Values from experiment

BaSnO3 (ceramic, cubic, about 95% dense) | lab-measured | longitudinal speed of sound 6370 m/s
LiNbO3 (along c) | lab-measured | longitudinal speed of sound 7320 m/s